Experimental results

Experiments find that MgF2 (tetragonal) has a melting point of 1265 °C.

Experiments find that Pr has a melting point of 935 °C.

Experiment gives P4O10 (orthorhombic, form of density 3.0 g/cm3) a melting point of 565 °C.

Experiments find that K2FeSi3O8 (incongruent) has a melting point of 900 °C.